KAlSi3O8 (at 589 nm, microcline, triclinic, least principal value) by measurement -> refractive index 1.52
C0.88H0.12 (amorphous, film, at 2000 nm, a-C:H, 80% sp3) by measurement -> refractive index 2.01
UO2Pb2(CO3)3 (at 589 nm, greatest principal value) by measurement -> refractive index 1.945
CuI (at 632.8 nm) by measurement -> refractive index 2.321
ZnS (hexagonal, greatest principal value) by measurement -> refractive index 2.378
TiO2 (P42/mnm, at 1529.6 nm, rutile, along c) by measurement -> refractive index 2.709
Mn1.82Al1.86Mg0.24Fe0.09Si0.98O5(OH)4 (P63, at 589 nm, kellyite, middle principal value) by measurement -> refractive index 1.646
SiO2 (amorphous, at 589 nm, lechatelierite) by measurement -> refractive index 1.458
CaF2 (film, mean over transparent range 0.13-17 um) by measurement -> refractive index 1.4
CaAl2Si2O8(H2O)4.5 (at 589 nm, gismondine, least principal value) by measurement -> refractive index 1.532
Y3Al5O12 (at 1064 nm, garnet) by measurement -> refractive index 1.823
LiNb0.19Ta0.81O3 (at 850 nm, along c, 293 K) by measurement -> refractive index 2.1606